Experimental results

## Ca2B6O11(H2O)5 (colemanite, phase II, hydroxyl O(8)-H(83), unprimed, for O-H, 253 K)
Measured results
bond length: 0.89 Å

## SnO2 (P42/mnm, cassiterite, rutile type, for Sn-O)
Measured results
bond length: 2.1 Å

## Y2SiO5 (C2/c, shortest of several Y-O distances, for Y-O)
Measured results
bond length: 2.1 Å

## Zn2P2O7 (C2/c, α, shortest at P(A) site, terminal oxygen, for P-O)
Measured results
bond length: 1.5 Å